Laboratory data

formula	melting point (experimental) [°C]
ZrN (fcc metal lattice)	2952
CsH (Fm-3m, rock salt)	528
H3AsO4(H2O)0.5	36.14
Fe2Al5 (congruent)	1165
LiI (Eu-doped)	469
Ge2Sb2Te5 (approximate)	610
La3Ga5SiO14 (Nd-doped laser crystal)	1470
La2.1Pb2Bi5.9S14 (orthorhombic, congruent, approximate)	800